Measured properties

## Pd (isosteric, zero-coverage limit, field-emitter tip, approximate, for CO)
Experimental results
heat of adsorption: 154 kJ/mol

## Mo (dissociative adsorption, for H2)
Experimental results
heat of adsorption: 113 kJ/mol

## SiO2 (second-law, tracer amounts, for HTcO4)
Experimental results
heat of adsorption: 47 kJ/mol

## CsCl (second-law, tracer amounts, for HfCl4)
Experimental results
heat of adsorption: 104 kJ/mol

## W (chemisorption, for H2)
Experimental results
heat of adsorption: 191.8 kJ/mol

## W ((411) face, single W adatom binding energy, derived from desorption field, for W)
Experimental results
heat of adsorption: 600 kJ/mol

## Pd ((100) face, (100) terrace sites of stepped Pd(s)[8(100)x(110)] vicinal surface, initial heat, for Xe)
Experimental results
heat of adsorption: 34.3 kJ/mol